Laboratory data

According to lab measurements, Bi2(Te0.60Se0.40)3 (film, 1.1e+19 carriers per cm³, n-type, 298 K) has a Seebeck coefficient of -234 μV/K.